Q: What Abbe number has been measured for CaF2 (infrared, from indices at 3, 4 and 5 um)?
A: 22.2.

Q: What Abbe number has been measured for Sb2O3 (amorphous, reference line uncertain)?
A: 22.

Task: give the experimental result for CaF2 (Fm-3m, fluorite).
Answer: Abbe number 94.96

Q: What Abbe number has been measured for La(PO3)3 (amorphous, glass, e-line Abbe number)?
A: 59.

Q: What Abbe number has been measured for Al2O3 (sapphire, in the basal plane)?
A: 71.8.

Task: give the experimental result for SiO2 (quartz, greatest principal value).
Answer: Abbe number 69.4

Q: What Abbe number has been measured for ZnS (infrared Abbe number for 8-12 micron band)?
A: 23.

Task: give the experimental result for SiO2 (amorphous, Type II, flame-fused quartz).
Answer: Abbe number 67.6

Task: give the experimental result for ZnS (8-12 um band, not visible).
Answer: Abbe number 22.8

Task: give the experimental result for BaF2.
Answer: Abbe number 81.6

Q: What Abbe number has been measured for MgAl2O4?
A: 60.8.

Q: What Abbe number has been measured for BeF2 (amorphous)?
A: 106.8.

Task: give the experimental result for BeF2 (amorphous, glass).
Answer: Abbe number 106

Q: What Abbe number has been measured for CaF2 (fluorite, d line (F, C), 293 K)?
A: 95.4.

Q: What Abbe number has been measured for Ge (infrared Abbe number, 3-5 um band)?
A: 100.

Task: give the experimental result for GaAs (for 8-12 um infrared band, not visible).
Answer: Abbe number 110

Q: What Abbe number has been measured for Al2O3 (R-3c, corundum, in the basal plane)?
A: 71.8.

Task: give the experimental result for NaCl (rock salt, e line (F', C'), 293 K).
Answer: Abbe number 42.5

Task: give the experimental result for MgO (Fm-3m, periclase).
Answer: Abbe number 53.6

Task: give the experimental result for PbF2 (Fm-3m, fluorite).
Answer: Abbe number 28.6

Task: give the experimental result for NaCl (infrared, 8-12 micron band).
Answer: Abbe number 19

Task: give the experimental result for CaF2 (Fm-3m, fluorite).
Answer: Abbe number 96.4

Q: What Abbe number has been measured for SiO2 (amorphous, electromelted quartz (type I))?
A: 67.8.

Q: What Abbe number has been measured for CaF2 (fluorite, e line (F', C'), 293 K)?
A: 94.7.